Laboratory data

## Nb3Sn (representative value, depends on fabrication)
Experimental results
superconducting temperature: 18 K

## La1.84Sr0.16CuO4 (overdoped)
Experimental results
superconducting temperature: 39 K

## Mo0.23Re0.77 (χ)
Experimental results
superconducting temperature: 9.3 K

## Tl2Ba2CuO6 (Tl-2201)
Experimental results
superconducting temperature: 80 K

## Tb0.2Y0.8Ni2B2C
Experimental results
superconducting temperature: 11 K

## GdBa2Cu3O7 (film, zero resistance, c-axis film on YSZ-buffered sapphire)
Experimental results
superconducting temperature: 92 K

## TlSr2CaCu2O7 (Tl-1212, after reducing oxygen content by about 0.08 per formula unit; nonsuperconducting when overdoped)
Experimental results
superconducting temperature: 68 K

## TmBa2Cu3O7 (transition midpoint)
Experimental results
superconducting temperature: 92 K

## Nb0.47Ta0.53 (Im-3m, A2)
Experimental results
superconducting temperature: 6.2 K

## Nb0.95Cr0.05 (arc-melted)
Experimental results
superconducting temperature: 6.6 K

## Mo6S4.8Te3.2 (Chevrel (PbMo6S8 type))
Experimental results
superconducting temperature: 2.5 K

## Mo (zero field)
Experimental results
superconducting temperature: 0.96 K

## DyBa2Cu3O7 (film, MBE film on (100) Zr-based substrate)
Experimental results
superconducting temperature: 87 K

## YbMo6S8 (Chevrel phase)
Experimental results
superconducting temperature: 9.2 K

## YBa2Cu3O7 (orthorhombic, transition midpoint, nominal composition, oxygen content 7-delta)
Experimental results
superconducting temperature: 92 K

## LaBa2Cu3O6.6 (zero resistance)
Experimental results
superconducting temperature: 60 K

## Y0.4Ba0.6CuO2.22 (zero resistance)
Experimental results
superconducting temperature: 88 K

## Ti0.5Mo0.5 (bcc)
Experimental results
superconducting temperature: 1.6 K

## Hg0.8Nb0.2Ba2CuO4.3
Experimental results
superconducting temperature: 78 K

## Bi2Sr2CaCu2O8 (Bi-2212, highest reported, optimized doping, nominal oxygen content)
Experimental results
superconducting temperature: 96 K

## HgBa2Ca5Cu6O14 (Hg-1256, highest reported, nominal oxygen content)
Experimental results
superconducting temperature: 107 K

## (TaNb)36HfZrTi (film, bcc, sputtered, nominal composition)
Experimental results
superconducting temperature: 5.6 K

## Ba0.1La1.9CuO4 (nonstoichiometric, Ba content approximate)
Experimental results
superconducting temperature: 35 K

## Bi2Sr2CaCu2O8 (orthorhombic Bi-2212)
Experimental results
superconducting temperature: 89 K

## CoU6 (MnU6 type)
Experimental results
superconducting temperature: 2.3 K

## Bi2Sr2CuO6 (Bi-2201, approximate value)
Experimental results
superconducting temperature: 7 K

## V (bulk)
Experimental results
superconducting temperature: 5.4 K

## RhTe2 (Pa-3, C2)
Experimental results
superconducting temperature: 1.5 K

## K3Hg2C60 (cubic)
Experimental results
superconducting temperature: 2.8 K

## C (Fd-3m, diamond, heavily boron-doped, several % B, approximate)
Experimental results
superconducting temperature: 4 K

## In0.75Tl0.25
Experimental results
superconducting temperature: 3.4 K

## La1.90Ba0.10CuO4 (approximate maximum of Tc versus x)
Experimental results
superconducting temperature: 30 K